Experimental results

Task: give the experimental result for Ni50Mn25Sb25 (Fm-3m, L2_1 Heusler austenite).
Answer: unit cell a = 6.027 Å

Task: give the experimental result for MgO2 (cubic).
Answer: unit cell a = 4.839 Å

Task: give the experimental result for CuMoO4 (powder, α, 298 K).
Answer: unit cell a = 9.87 Å, b = 6.764 Å, c = 8.337 Å

Task: give the experimental result for Ba(Fe0.5Re0.5)O3 ((NH4)3FeF6 type).
Answer: unit cell a = 8.05 Å